When Mn3B2O6 (Pnnm, at 589 nm, jimboite, greatest principal value) is measured, the refractive index is 1.8. Researchers measured Na4TiNb2Si4O17(Na3PO4)2 (at 589 nm, vuonnemite, greatest principal value) and found that its refractive index is 1.7. When SiC (F-43m, polycrystal, at 633 nm, β, CVD) is measured, the refractive index is 2.6. When Al2O3 (R-3c, at 590 nm, corundum, ruby (Cr-doped), in the basal plane) is measured, the refractive index is 1.8. Researchers measured Pd (at 729 nm) and found that its refractive index is 2. When TiO2 (telecom-band filter plates, in the basal plane) is measured, the refractive index is 2.5. Researchers measured FeSO4(H2O) (at 589 nm, szomolnokite, greatest principal value) and found that its refractive index is 1.7. When MgB2O4(H2O)3 (at 589 nm, pinnoite, single tabulated value) is measured, the refractive index is 1.6. When Al3(UO2)(PO4)3(OH)2(H2O)13 (P21/c, at 589 nm, moreauite, greatest principal value) is measured, the refractive index is 1.6. Researchers measured CuCl and found that its refractive index is 2.1. Researchers measured MgF2 (at 10000 nm, along c) and found that its refractive index is 1.2. Researchers measured SiO2 (amorphous, film, at 1064 nm, ion beam sputtered, Spector with GC parameters) and found that its refractive index is 1.5. When BaCu3(VO4)2(OH)2 (at 589 nm, vésigniéite, least principal value) is measured, the refractive index is 2. Researchers measured ZnSe (Irtran-4, mean over 0.5-15 um) and found that its refractive index is 2.4. Researchers measured Zr0.8Y0.2O1.9 (film, visible range, approximate, packing density about 0.90) and found that its refractive index is 1.9. Researchers measured Y2O3 (n_infinity, electronic long-wavelength limit) and found that its refractive index is 1.9.